When VO2 (semiconducting phase, n-type) is measured, the electron mobility is 0.5 cm²/(V s).

When Ga2O3 (β, n-type, highest value among Czochralski-grown crystals, Hall) is measured, the electron mobility is 152 cm²/(V s).

Researchers measured Bi2S3 (polycrystal, 2.7e+19 carriers per cm³, n-type, doped with 0.5 mol% PbBr2, Hall, 298 K) and found that its electron mobility is 14 cm²/(V s).

When AgInSe2 (I-42d, 8e+11 carriers per cm³, chalcopyrite, n-type, annealed under maximum Se pressure, 298 K) is measured, the electron mobility is 750 cm²/(V s).

Researchers measured ZnSe (film, 1.5e+16 carriers per cm³, CVD film, nominally undoped, 298 K) and found that its electron mobility is 210 cm²/(V s).

Researchers measured Ga0.47In0.53As (film, 3.2e+14 carriers per cm³, undoped n-type, LPE layer, 77 K) and found that its electron mobility is 70000 cm²/(V s).

Researchers measured GaAs (film, relatively impure MOCVD epitaxial layer, at liquid nitrogen temperature, 77 K) and found that its electron mobility is 50000 cm²/(V s).

Researchers measured Si (Fd-3m, diamond, near-intrinsic, drift, 77 K) and found that its electron mobility is 21000 cm²/(V s).

Researchers measured Si (298 K) and found that its electron mobility is 1420 cm²/(V s).

When GaN (film, 3.7e+16 carriers per cm³, n-type, Si-doped, OMVPE on 6H-SiC, carriers = donor concentration) is measured, the electron mobility is 342 cm²/(V s).

Researchers measured Ge0.07GaN (P63mc, film, 3.2e+15 carriers per cm³, wurtzite, n-type, sputtered at 90 W, nominal composition, Hall, 298 K) and found that its electron mobility is 25 cm²/(V s).

When ZnO (film, 2e+19 carriers per cm³, n-type, Ga-doped, Hall, 298 K) is measured, the electron mobility is 10 cm²/(V s).

When C (monolayer, graphene, epitaxial on 6H-SiC(0001) with buffer layer, sheet density 8e12 cm-2, approximate, Hall, 298 K) is measured, the electron mobility is 700 cm²/(V s).

When In2O3 (film, Ti-doped, sputtered on soda-lime glass at 500 C, annealed at 500 C) is measured, the electron mobility is 105 cm²/(V s).

When InSb (approximate, drift, 298 K) is measured, the electron mobility is 65000 cm²/(V s).

Researchers measured InP (film, 1e+14 carriers per cm³, n-type, VPE-grown, 77 K) and found that its electron mobility is 90000 cm²/(V s).

When InP (film, 2.4e+14 carriers per cm³, n-type, undoped epitaxial layer, MOCVD, Hall, 77 K) is measured, the electron mobility is 130000 cm²/(V s).

When Si (film, highest value among strongly oriented rf-sputtered films on sapphire) is measured, the electron mobility is 256 cm²/(V s).